Laboratory data

## TiSi2 (film, furnace-grown from co-sputtered alloy)
Measured results
resistivity: 25 μΩ cm

## Zr (iodide crystal bar, contains some oxygen)
Measured results
resistivity: 44.1 μΩ cm

## Fe0.717Al0.283 (nominal 16% Al by weight, quenched from 600 C)
Measured results
resistivity: 153 μΩ cm

## CeS (cubic)
Measured results
resistivity: 170 μΩ cm